Experimental results

## LaAu3
Experimental results
melting point: 1200 °C